Values from experiment

## Ag3PO4 (P-43n, at 589 nm, cubic H2_1)
Experimental results
refractive index: 1.975

## Cs2Fe(SO4)2(H2O)6 (at 589 nm, Tutton's salt, least principal value)
Experimental results
refractive index: 1.5003

## TeO2 (at 632.8 nm, tetragonal, along c)
Experimental results
refractive index: 2.411

## GaAs (film, sputtered, IR)
Experimental results
refractive index: 3.3

## CaF2 (polycrystal, cast, infrared)
Experimental results
refractive index: 1.4

## CaMgAsO4F (at 589 nm, tilasite, least principal value)
Experimental results
refractive index: 1.64

## Si (Fd-3m, diamond, varies with frequency)
Experimental results
refractive index: 3.42

## CaWO4 (I41/a, at 589 nm, scheelite, mineral, anisotropic)
Experimental results
refractive index: 1.92

## TiO2 (telecom-band filter plates, along c)
Experimental results
refractive index: 2.709

## InSb (below the gap)
Experimental results
refractive index: 3.96

## CaFe2H8(AsO4)2(MoO4)5(H2O)10 (at 589 nm, betpakdalite, least principal value)
Experimental results
refractive index: 1.809

## NH4Ce(SO4)2(H2O) (greatest principal value)
Experimental results
refractive index: 1.63

## Ca(IO3)2(H2O) (at 589 nm, brüggenite, greatest principal value)
Experimental results
refractive index: 1.814

## ZnS (at 12000 nm)
Experimental results
refractive index: 2.1704

## CaSO4 (at 589 nm, anhydrite III, greatest principal value)
Experimental results
refractive index: 1.552

## Si (at 1300 nm)
Experimental results
refractive index: 3.502

## AlO(OH) (at 589 nm, boehmite, greatest principal value)
Experimental results
refractive index: 1.651

## Na0.87Ca0.13Al1.13Si2.87O8 (at 589 nm, oligoclase, least principal value)
Experimental results
refractive index: 1.534

## NaAlSiO4 (at 589 nm, high carnegieite, cubic)
Experimental results
refractive index: 1.51

## Pb5(AsO3)3Cl (P63, at 589 nm, finnemanite, along c)
Experimental results
refractive index: 2.2847

## TiO2 (P42/mnm, at 1014 nm, rutile, fully oxidized, in the basal plane)
Experimental results
refractive index: 2.483

## Al2O3 (at 76336 nm, sapphire, along c)
Experimental results
refractive index: 3.5375

## CuZn(CO3)(OH)2 (at 589 nm, rosasite, least principal value)
Experimental results
refractive index: 1.673

## ScPO4(H2O)2 (P212121, at 589 nm, kolbeckite, least principal value)
Experimental results
refractive index: 1.572

## Al2SiO5 (at 589 nm, kyanite, natural mineral, value varies, middle principal value)
Experimental results
refractive index: 1.722

## Si3N4 (amorphous, film)
Experimental results
refractive index: 1.98

## NaH2PO4(H2O)2 (at 671 nm, middle principal value)
Experimental results
refractive index: 1.46

## MnHAsO4(H2O) (at 589 nm, krautite, greatest principal value)
Experimental results
refractive index: 1.686

## NaCa2B9O14(OH)4(H2O)2 (P21/c, at 589 nm, studenitsite, greatest principal value)
Experimental results
refractive index: 1.564

## CaWO4 (at 589 nm, scheelite, greatest principal value)
Experimental results
refractive index: 1.94

## Zr (polycrystal, at 563.18 nm)
Experimental results
refractive index: 1.87

## SiO2 (amorphous)
Experimental results
refractive index: 1.457